formula	Schottky barrier for electrons (measured) [eV]
ZnO (vacuum cleaved, with Ag, 300 K)	0.68